| formula | unit cell, lab-measured |
|---|---|
| Ag2Te (Ag2Te II (cubic), 523 K) | a = 6.585 Å |
| GdBe13 (Fm-3c, NaZn13 type) | a = 10.27 Å |
| Mo0.72N0.28 (β, face-centered tetragonal, pseudocell, c doubled in the proposed superstructure) | c = 4.016 Å |
| LaCr3Al9 (I4/mmm, ThMn12 type) | a = 9.138 Å, c = 5.11 Å |
| LiDy9(SiO4)6O2 (P63/m, powder, apatite) | a = 9.362 Å, c = 6.769 Å |
| AuSn4 (oC20, table remark 475 K) | a = 6.502 Å, b = 6.543 Å, c = 11.705 Å |
| GaK2Sb2 | a = 15.062 Å, b = 10.373 Å, c = 9.145 Å |
| Ni3P (I-4, Ni3P type) | c = 4.391 Å |